## TlCu5SbS2 (rohaite, 25 g load)
Experimental results
Vickers hardness: 94 kgf/mm²

## NbBe12 (2.5 kg load, 298 K)
Experimental results
Vickers hardness: 500 kgf/mm²

## WC
Experimental results
Vickers hardness: 2700 kgf/mm²

## CaSO4(H2O)2 (gypsum)
Experimental results
Vickers hardness: 36 kgf/mm²

## Ag (298 K)
Experimental results
Vickers hardness: 35 kgf/mm²

## W (polycrystal, HV0.2, spark plasma sintered, 95.44% dense)
Experimental results
Vickers hardness: 469 kgf/mm²

## MnO2 (polycrystal, pyrolusite, microcrystalline)
Experimental results
Vickers hardness: 292 kgf/mm²

## RbBr (doped with 0.75 mol% Sr2+)
Experimental results
Vickers hardness: 16 kgf/mm²